Values from experiment

Researchers measured VB2 (hexagonal) and found that its unit cell is a = 3 Å.